Measured properties

[experimental] GaAs (F-43m, zincblende, light holes, 300 K): hole mass = 0.088 m_e
[experimental] InAs (heavy hole, along [111]): hole mass = 0.43 m_e